Energy gap
- TlMo₆Se₈: 0 eV
- TlSbS₂: 1.56 eV
- Hg₅Tl₇: 0 eV
- Tl₃Y: 0 eV
- Tl₃SbS₃: 1.8 eV
- Tl: 0 eV